{"formula": "Ca (enthalpy of sublimation)", "source": "measured", "cohesive energy [kJ/mol]": 178}
{"formula": "As (atomisation enthalpy at 298 K, 298 K)", "source": "measured", "cohesive energy [kJ/mol]": 302.5}